Values from experiment

formula	unit cell (measured)
Cu2CdSiS4 (orthorhombic, low-temperature modification)	c = 6.258 Å
YFe11TiN0.8 (I4/mmm, ThMn12 type)	a = 8.58 Å
Os0.2Pt0.8 (cF4)	a = 3.909 Å
Ca5OH(PO4)3 (H5_7 type)	a = 9.41 Å, c = 6.91 Å
CrO2 (P42/mnm, rutile)	a = 4.423 Å, c = 2.917 Å
Ga (α)	a = 4.529 Å, b = 4.519 Å, c = 7.657 Å
K2Ca5(SO4)6(H2O) (görgeyite)	a = 17.519 Å, b = 6.84 Å, c = 18.252 Å
V2AlC (MAX phase)	c = 13.13 Å
Li8Ga5Ge3 (cubic)	a = 6.13 Å
Nb2O5 (α, monoclinic)	a = 21.16 Å, b = 3.822 Å, c = 19.35 Å
Zr0.05Ce0.95O2 (cubic, hydrothermally treated at 1000 C)	a = 5.397 Å
CrO2 (δ tP6)	a = 4.41 Å
VH (β, body-centred tetragonal)	a = 2.996 Å, c = 3.342 Å
RbI (cF8)	a = 7.34 Å
La0.8Ca0.2Cr0.87Co0.1Mn0.03O3 (powder, orthorhombic perovskite)	a = 5.474 Å, b = 7.77 Å, c = 5.524 Å
Ce (β, hexagonal)	a = 3.65 Å